composition, source, band gap [eV]
"Zn3As2 (α, 298 K)", lab-measured, 0.93
"GaP (cubic, indirect, 300 K)", lab-measured, 2.27
"ZnO (P63mc, wurtzite, direct, 300 K)", lab-measured, 3.39
"BP (indirect, 300 K)", lab-measured, 2.0
"SnSe2 (P-3m1, CdI2 type (C6), indirect)", lab-measured, 1.0
PbS (0 K), lab-measured, 0.28
"C (Fd-3m, film, diamond, CVD diamond coating)", lab-measured, 5.48
"GaAs (direct, Γ point)", lab-measured, 1.52
SnSe (approximate value), lab-measured, 0.9
"Ga2.7As2.1Se0.9 (F-43m, sphalerite, conductivity and Hall vs temperature)", lab-measured, 1.4
Ba3GeS5 (orthorhombic), lab-measured, 3.0
"LiI (Fm-3m, NaCl structure)", lab-measured, 6.1
Cu2SiS3, lab-measured, 2.56
CdSb, lab-measured, 0.5
"TiO2 (Pbca, brookite, approximate value)", lab-measured, 3.3
"Pb0.8Sn0.2Te (Fm-3m, NaCl type, direct, at L, 77 K)", lab-measured, 0.11
"HfO2 (film, 3-5 nm film annealed in O2 at 500 C, O 1s energy loss XPS, 298 K)", lab-measured, 6.1
SiC (one of several polytypes), lab-measured, 2.36
"Pb6Sb14S27 (p-type, 295 K)", lab-measured, 1.38
"Cu3N (film, indirect, activated reactive evaporation)", lab-measured, 1.6
HgGa2Se4 (photoelectric measurements), lab-measured, 1.95
"InP (F-43m, zincblende, direct, 77 K)", lab-measured, 1.41
IrGe1.5Se1.5 (skutterudite), lab-measured, 1.38
AgGaSnSe4 (tetragonal), lab-measured, 1.7